Reported measurements

InP (F-43m, zincblende) | experimental | zone-centre LO phonon 10 THz